[lab-measured] Ga2O3 (ε (κ), indirect): band gap = 4.5 eV
[lab-measured] ZnTe (F-43m, zincblende, 300 K): band gap = 2.28 eV